Laboratory data

According to lab measurements, MnAl2O4 (Fd-3m, spinel) has a unit cell of a = 8.271 Å.

In the laboratory, K3Cu3FeO2(SO4)4 (klyuchevskite) shows a unit cell of a = 18.41 Å, b = 4.94 Å, c = 18.64 Å.

According to lab measurements, PtGa2 (Fm-3m, C1 (fluorite or antifluorite type)) has a unit cell of a = 5.91 Å.

In the laboratory, Zn3(VO4)2 (powder, orthorhombic) shows a unit cell of a = 8.29 Å, b = 11.52 Å, c = 6.09 Å.

According to lab measurements, Cu3Au (Pm-3m, Cu3Au type (L1_2)) has a unit cell of a = 3.76 Å.

In the laboratory, Na1.86Mn(Fe(CN)6)1.02 (rhombohedral, contains 0.2 wt% water) shows a unit cell of a = 6.58 Å, c = 18.93 Å.

In the laboratory, Bi2Sr2Ca2Cu3O10 shows a unit cell of a = 5.4 Å, b = 5.41 Å, c = 37.18 Å.

In the laboratory, Cs2TiF6 (Fm-3m, cubic) shows a unit cell of a = 8.96 Å.

According to lab measurements, Ba4.35Na1.65Nb9.65Ti0.35O30 (tetragonal, above orthorhombic-tetragonal transition) has a unit cell of a = 17.64 Å, c = 8 Å.

In the laboratory, Eu10(PO4)6Cl2 (P63/m, apatite) shows a unit cell of a = 9.866 Å, c = 7.187 Å.

According to lab measurements, Ca5(PO4)3OH (hexagonal apatite, regression of lattice parameter data, value at 0 C, 273 K) has a unit cell of a = 9.431 Å, c = 6.878 Å.

In the laboratory, Bi2Sr2CaCu2O8 (orthorhombic, unspecified oxygen excess) shows a unit cell of b = 5.415 Å.

According to lab measurements, Na1.5VO0.8PO4F0.7 (P42/mnm) has a unit cell of a = 9.033 Å, c = 10.63 Å.

According to lab measurements, Hf0.92Ca0.08O1.92 (face-centred cubic solid solution) has a unit cell of a = 5.082 Å.

In the laboratory, BaSiO3 (pseudowollastonite, hexagonal) shows a unit cell of a = 7.5 Å, c = 10.58 Å.

In the laboratory, Li2CO3 (298 K) shows a unit cell of a = 8.353 Å, b = 4.974 Å, c = 6.189 Å.

According to lab measurements, Ca2SiO4 (powder, γ) has a unit cell of a = 5.06 Å.

According to lab measurements, Na2Ga2SnS6 (α, orthorhombic) has a unit cell of a = 12.771 Å.

According to lab measurements, CaSrGaMnO5.035 (brownmillerite) has a unit cell of a = 5.306 Å, b = 15.771 Å, c = 5.481 Å.

In the laboratory, ThNiIn (P-62m, Fe2P type, along a) shows a unit cell of a = 7.367 Å.

In the laboratory, Cs2SO4 (β) shows a unit cell of a = 8.239 Å, b = 6.258 Å, c = 10.944 Å.

According to lab measurements, KAlSi2O6 (I41/a, leucite, approximate) has a unit cell of a = 13 Å, c = 13.8 Å.

According to lab measurements, Cu2S (P63/mmc, high-temperature hexagonal chalcocite, 598 K) has a unit cell of a = 3.985 Å, c = 6.806 Å.

In the laboratory, Nb3Pb (Pm-3n, Cr3Si type) shows a unit cell of a = 5.27 Å.

According to lab measurements, Ni2In (P63/mmc, B82) has a unit cell of a = 4.18 Å, c = 5.13 Å.

According to lab measurements, K2AgI3 has a unit cell of a = 10.01 Å, b = 4.78 Å, c = 19.32 Å.

According to lab measurements, La0.2Sr0.8Al0.6Ta0.4O3 has a unit cell of a = 3.868 Å.

According to lab measurements, ZnHg4O4(CrO4) (298 K) has a unit cell of a = 6.873 Å, b = 6.928 Å, c = 10.413 Å.

According to lab measurements, AgMg (β, cP2) has a unit cell of a = 3.31 Å.

In the laboratory, Ca(VO3)2(H2O)2 (metarossite) shows a unit cell of a = 6.215 Å, b = 7.065 Å, c = 7.769 Å.

In the laboratory, InN (hexagonal, unstrained) shows a unit cell of a = 3.548 Å.

In the laboratory, NH4H2PO4 (tetragonal, point group -42m) shows a unit cell of c = 7.548 Å.